Experimental results

As measured, UB12 (cubic) is found to have a density of 5.86 g/cm³.

As measured, Ce3Si2 is found to have a density of 5.979 g/cm³.

As measured, Pb3Te0.667Ga3.334Ge1.999O14 (trigonal, calculated from X-ray cell) is found to have a density of 6.797 g/cm³.

As measured, SiC (α (hexagonal)) is found to have a density of 3.211 g/cm³.

GaTeBr was studied experimentally, and its density equals 4.83 g/cm³.

As measured, Ag5SbS4 (Cmc21, stephanite) is found to have a density of 6.26 g/cm³.

Ag5.94Pb13.74Sb20.84S48 (fizelyite, monoclinic, calculated from X-ray cell) was studied experimentally, and its density equals 5.644 g/cm³.

Pb7As9S20 (P21/c, rathite I) was studied experimentally, and its density equals 5.41 g/cm³.

CaAl2Si2O7(OH)2(H2O) (Cmcm, lawsonite, X-ray density from cell) was studied experimentally, and its density equals 3.088 g/cm³.

As measured, NaCl (80 K) is found to have a density of 2.212 g/cm³.

TbSI (hexagonal) was studied experimentally, and its density equals 5.11 g/cm³.

Zr (α, low in hafnium) was studied experimentally, and its density equals 6.505 g/cm³.

As measured, CaSO4(H2O)2 (gypsum, monoclinic) is found to have a density of 2.31 g/cm³.

As measured, LiMgBP2O8(H2O)3 (hexagonal, X-ray density, 173 K) is found to have a density of 2.364 g/cm³.

Fe1.36Mg0.64SiO4 (Pnma, olivine) was studied experimentally, and its density equals 4.07 g/cm³.

As measured, Al2O3 (ceramic, 99% Al2O3 ceramic, specific gravity) is found to have a density of 3.9 g/cm³.

As measured, La2GeS5 (monoclinic) is found to have a density of 4.45 g/cm³.

As measured, CaSi2O5(H2O)2 (nekoite) is found to have a density of 2.206 g/cm³.

Al(SO4)F(H2O)5 (Pbca, khademite, measured specific gravity) was studied experimentally, and its density equals 1.925 g/cm³.

CaFe2(PO4)2(OH) (melonjosephite) was studied experimentally, and its density equals 3.65 g/cm³.

Cu1.8S (cubic, 443 K) was studied experimentally, and its density equals 5.6 g/cm³.

Cu2ZnSiSe4 was studied experimentally, and its density equals 5.25 g/cm³.

As measured, Fe (commercial purity, ingot iron, 298 K) is found to have a density of 7.86 g/cm³.

Tb (P63/mmc, hcp) was studied experimentally, and its density equals 8.272 g/cm³.

As measured, SiO2 (P63/mmc, α-tridymite (high-temperature form)) is found to have a density of 2.23 g/cm³.

As measured, KAlSi3O8 (feldspar (microcline), monoclinic setting, 298 K) is found to have a density of 2.56 g/cm³.

As measured, LiF (theoretical density) is found to have a density of 2.63 g/cm³.

Cl (polycrystal, solid, 0 K) was studied experimentally, and its density equals 2.2 g/cm³.

As measured, Pu5Si3 (tetragonal) is found to have a density of 11.98 g/cm³.

As measured, Cu(OH)IO3 (orthorhombic) is found to have a density of 4.873 g/cm³.

As measured, NbC is found to have a density of 7.83 g/cm³.

As measured, AgDyTe2 (tetragonal, AgGdTe2 type) is found to have a density of 7.5 g/cm³.